Values from experiment

composition & method & bond length [Å] \\
\hline
Er2RhSi3 (hP24-Er2RhSi3 type, for Rh-Si) & experiment & 2.351 \\
CuSO4(H2O)3 (equatorial Cu-O in elongated CuO6 octahedron, for Cu-O) & experiment & 1.96 \\
EuF2 (Fm-3m, fluorite, for Eu-F) & experiment & 2.519 \\
MnB4 (C2/m, for Mn-B) & experiment & 2.062 \\
PdF2 (rutile type, the other two bonds of the octahedron, for Pd-F) & experiment & 2.17 \\
Sn (I41/amd, β-Sn, white tin, for Sn-Sn) & experiment & 3.02 \\
Co9S8 (cF68, tetrahedral Co(2) to S(2), for Co-S) & experiment & 2.21 \\
YCrO4 (I41/amd, zircon, shortest Cr-O distance, for Cr-O) & experiment & 1.66 \\
GdBa2Cu3O7 (Pmmm, orthorhombic, Cu(1)-O(1) bond, for Cu-O) & experiment & 1.767 \\
I2 (intramolecular distance in the solid, for I-I) & experiment & 2.72 \\
SrTiO3 (perovskite, for Ti-O) & experiment & 1.95 \\
Ba0.6Sr0.4TiO3 (for Ba-O) & experiment & 2.802 \\
Zn (P63/mmc, A3 (hcp), shorter of two near-neighbour distances, for Zn-Zn, 298 K) & experiment & 2.665 \\
LaN (Fm-3m, rocksalt, for La-N) & experiment & 2.6525 \\
MnCO3 (R-3c, calcite type, for Mn-O) & experiment & 2.22 \\
SiC (ZnS type, for Si-C) & experiment & 1.89 \\
CeCo2Si2 (I4/mmm, ThCr2Si2 type, for Co-Si) & experiment & 2.311 \\
CuInO2 (R-3m, delafossite, for In-O) & experiment & 2.172 \\
Eu6S(BO3)4 (P63mc, shortest, Eu2-O2, for Eu-O) & experiment & 2.404 \\
Na6Zn(SO4)4(H2O)2 (P-1, to water oxygen, for Zn-O) & experiment & 2.032 \\
CaC2 (P21/c, CaC2 III, monoclinic, shortest, for Ca-C) & experiment & 2.46 \\
Ca3UO6 (P21/c, powder, for Ca-O) & experiment & 2.298 \\
Mo2S3 (monoclinic, within zig-zag Mo chains, for Mo-Mo) & experiment & 2.86 \\
K2Mo6S6 (P63/m, powder, Tl2Mo6Se6 type, shortest of the cation-chalcogen distances, for K-S) & experiment & 3.36 \\